Values from experiment

composition, source, melting point [°C]
"TiAlFe2 (T1, congruent)", lab-measured, 1270